Experimental results

By experiment, one obtains for RbBr (Fm-3m, rock-salt) a cohesive energy of 139 kcal/mol.